Measured properties

| compound | bulk modulus [GPa], experimental |
|---|---|
| CaAl2Si2O8 (anorthite, adiabatic, Voigt-Reuss-Hill average, 298 K) | 84.2 |